Laboratory data

ZnO (polycrystal, 298 K) by measurement -> Poisson's ratio 0.36
TiB2 (polycrystal, purity > 98%, 773 K) by measurement -> Poisson's ratio 0.11
Y (P63/mmc, α, hcp) by measurement -> Poisson's ratio 0.243
Cu (80 K) by measurement -> Poisson's ratio 0.338
SiC (ceramic, sintered, typical grade) by measurement -> Poisson's ratio 0.16
LaB6 (equals c12/(c11+c12), not polycrystal average, along [100], 200 K) by measurement -> Poisson's ratio 0.036
Ni (commercially pure nickel (Ni 200), 573 K) by measurement -> Poisson's ratio 0.29
SiO2 (amorphous, vitreous silica, 298 K) by measurement -> Poisson's ratio 0.17
SiC (polycrystal, cubic, polycrystal average from single-crystal data, 293 K) by measurement -> Poisson's ratio 0.181
SiO2 (alpha cristobalite) by measurement -> Poisson's ratio -0.169
Co2SiO4 (isotropic aggregate average, 500 K) by measurement -> Poisson's ratio 0.316
Th0.977Ca0.023O1.977 (ceramic, ThO2 + 0.5 wt% CaO, sintered, 1173 K) by measurement -> Poisson's ratio 0.285
KMgF3 (Pm-3m, perovskite, Hill average of single-crystal constants, 298 K) by measurement -> Poisson's ratio 0.234
Ag (-S12/S11 from single-crystal compliances, along [100]) by measurement -> Poisson's ratio 0.426
WC (ceramic, hot-pressed armor-grade) by measurement -> Poisson's ratio 0.2
Ti (120 K) by measurement -> Poisson's ratio 0.306
Cu (isotropic solid, 293 K) by measurement -> Poisson's ratio 0.35
Cu (Fm-3m, fcc, 298 K) by measurement -> Poisson's ratio 0.34
Si (polycrystal, isotropic aggregate, averaged from measured single-crystal elastic constants, 300 K) by measurement -> Poisson's ratio 0.223